{"formula": "RbTiOPO4 (orthorhombic, d32)", "source": "measured", "second-harmonic coefficient [pm/V]": 4.1}
{"formula": "BiB3O6 (d112, full tensor notation)", "source": "measured", "second-harmonic coefficient [pm/V]": 2.8}
{"formula": "Gd2(MoO4)3 (at 1064 nm, d33)", "source": "measured", "second-harmonic coefficient [pm/V]": -0.044}
{"formula": "KNbO3 (at 1060 nm, d31)", "source": "measured", "second-harmonic coefficient [pm/V]": 11.5}
{"formula": "SiC (α, d31)", "source": "measured", "second-harmonic coefficient [pm/V]": 5}
{"formula": "KNbO3 (orthorhombic (mm2), d15, fundamental 1064 nm where available)", "source": "measured", "second-harmonic coefficient [pm/V]": -12.4}
{"formula": "KB5O8(H2O)4 (at 434.2 nm, orthorhombic, d31)", "source": "measured", "second-harmonic coefficient [pm/V]": 0.046}
{"formula": "YCa4O(BO3)3 (at 1064.2 nm, d33)", "source": "measured", "second-harmonic coefficient [pm/V]": -1.6}